## Cu2O (film, 1e+14 carriers per cm³, p-type, sputtered film on buffer layer, approximate)
Experimental results
hole mobility: 256 cm²/(V s)

## Hg0.7Cd0.3Te (film, 1e+16 carriers per cm³, p-type, P-doped, 500 C preanneal and 200 C Hg-saturated anneal, Hall, 77 K)
Experimental results
hole mobility: 111 cm²/(V s)

## ZnO (film, 2.1e+17 carriers per cm³, p-type, In and N codoped, sol-gel/hydrothermal nanorod film on glass, Hall)
Experimental results
hole mobility: 0.2 cm²/(V s)

## C (Fd-3m, film, 1.3e+14 carriers per cm³, diamond, boron-doped, homoepitaxial CVD film, Hall)
Experimental results
hole mobility: 590 cm²/(V s)

## Cd3As2 (α)
Experimental results
hole mobility: 430 cm²/(V s)

## C (film, diamond, boron-doped, 6.4e16 cm-3 doping density, Hall, 290 K)
Experimental results
hole mobility: 1620 cm²/(V s)

## CuGaSe2 (film, chalcopyrite, highest reported, epitaxial film)
Experimental results
hole mobility: 250 cm²/(V s)

## SiC (3C)
Experimental results
hole mobility: 50 cm²/(V s)

## BP (298 K)
Experimental results
hole mobility: 110 cm²/(V s)

## Ge (Fd-3m, diamond, drift)
Experimental results
hole mobility: 1800 cm²/(V s)

## Si (Fd-3m, diamond, p-type, 1e16 cm-3 impurities, approximate, 300 K)
Experimental results
hole mobility: 450 cm²/(V s)

## ZnSnP2 (1.4e+17 carriers per cm³, p-type, partly disordered cations, cooled at 13 C/h, Hall)
Experimental results
hole mobility: 46 cm²/(V s)